Laboratory data

[lab-measured] GaN ((0001) face, sputtered polycrystalline ZnO on GaN(0001), type II, higher oxygen, with ZnO): size of the conduction band offset = 0.6 eV
[lab-measured] GaP ((110) face, amorphous or crystalline Si on GaP(110), with Si, GaP's edge is higher): size of the conduction band offset = 0.33 eV